Values from experiment

[experimental] Al (for Al): activation energy of diffusion = 123 kJ/mol
[experimental] Fe (α, for P, 1078 to 1153 K): activation energy of diffusion = 271 kJ/mol
[experimental] Nb (for H, 120 to 300 K): activation energy of diffusion = 6.6 kJ/mol
[experimental] Al2O3 (sapphire, during microwave heating (28 GHz), not ordinary thermal diffusion, for O): activation energy of diffusion = 410 kJ/mol
[experimental] Fe0.8478Cr0.1522 (polycrystal, α, ferromagnetic, for Fe, 868 to 950 K): activation energy of diffusion = 226 kJ/mol
[experimental] Se (for S, 490 K): activation energy of diffusion = 26 kJ/mol
[experimental] Ni (for H): activation energy of diffusion = 36 kJ/mol
[experimental] Fe (γ, Fe + 0.1% Al, for O): activation energy of diffusion = 169 kJ/mol
[experimental] Al (for Mg, 598 to 923 K): activation energy of diffusion = 115 kJ/mol
[experimental] Fe0.98Zn0.02 (α, chemical diffusion, paramagnetic region, for Zn, 1072 to 1169 K): activation energy of diffusion = 256 kJ/mol
[experimental] (NH4)3PMo12O40 (4.35 um particles, for Cs): activation energy of diffusion = 47 kJ/mol
[experimental] Fe (γ, for C): activation energy of diffusion = 148 kJ/mol
[experimental] W (for O): activation energy of diffusion = 100 kJ/mol
[experimental] Hf (for O): activation energy of diffusion = 234 kJ/mol
[experimental] Ca (Im-3m, bcc, for Fe, 773 to 1073 K): activation energy of diffusion = 125 kJ/mol
[experimental] Ti (beta, first of two exponential terms, for P, 1218 to 1873 K): activation energy of diffusion = 101 kJ/mol
[experimental] Al (polycrystal, for U, 798 to 898 K): activation energy of diffusion = 117 kJ/mol
[experimental] Fe (α, perfect lattice, no trapping, for H): activation energy of diffusion = 8 kJ/mol
[experimental] Cr0.026Zr0.974 (polycrystal, β, for Cr, 1233 to 1373 K): activation energy of diffusion = 191 kJ/mol
[experimental] Ni (Fm-3m, fcc, for H): activation energy of diffusion = 40 kJ/mol
[experimental] Fe (Fm-3m, fcc, for Fe): activation energy of diffusion = 286 kJ/mol
[experimental] Fe (γ, volume diffusion, 63Ni tracer, for Ni, 1403 to 1453 K): activation energy of diffusion = 279 kJ/mol
[experimental] Nb (polycrystal, for Cr, 1220 to 1766 K): activation energy of diffusion = 338 kJ/mol
[experimental] LiF (for F, 853 to 1003 K): activation energy of diffusion = 193 kJ/mol
[experimental] Cr0.2Fe0.8 (interdiffusion, for Cr-Fe, 974 to 1124 K): activation energy of diffusion = 269 kJ/mol
[experimental] KBr (infinite dilution, for Tl, 793 to 973 K): activation energy of diffusion = 100 kJ/mol
[experimental] LiNbO3 (through X-cut face, for Tm, along a, 1273 to 1373 K): activation energy of diffusion = 266 kJ/mol
[experimental] Fe (α (bcc), interstitial diffusion, for N): activation energy of diffusion = 76 kJ/mol
[experimental] Ti (polycrystal, β, for Zr, 1193 to 1773 K): activation energy of diffusion = 148 kJ/mol
[experimental] Fe (γ, for As, 1323 to 1573 K): activation energy of diffusion = 246 kJ/mol
[experimental] Fe0.9938Mo0.0062 (for Fe, 973 to 1163 K): activation energy of diffusion = 345 kJ/mol
[experimental] Au (for Co, 700 to 950 K): activation energy of diffusion = 174 kJ/mol